Measured properties

| formula | refractive index, experimental |
|---|---|
| GaAs (at 5000 nm, 300 K) | 3.298 |
| LiAlSi4O10 (at 589 nm, petalite) | 1.502 |
| Al (at 400 nm, 298 K) | 0.46555 |
| BaSO4 (powder, barite, average index, filler grade) | 1.64 |
| CaMgSi2O6 (at 589 nm, diopside, violet-blue variety violane, least principal value) | 1.675 |
| LiAlSi2O6 (at 589 nm, least principal value) | 1.648 |
| LiTaO3 (at 500 nm, along c) | 2.2205 |
| Al2O3 (film, at 600 nm, substrate at 40 C) | 1.59 |
| MgFe2O4 (at 589 nm, spinel) | 2.35 |
| K2CrO4 (red light, least principal value) | 1.6873 |
| Si3N4 (film, at 546.1 nm, sputter-deposited silicon nitride on GaAs) | 1.98 |
| Mn(OH)2 (at 589 nm, pyrochroite, natural mineral, along c) | 1.68 |
| Fe3Si4O10(OH)2 (at 589 nm, minnesotaite, synthetic, middle principal value) | 1.618 |
| KBr (at 589 nm, cubic, 298 K) | 1.5598 |
| Al2SiO4F2 (topaz, mean of principal indices) | 1.61 |
| MgBaF4 (at 589 nm, greatest principal value) | 1.4724 |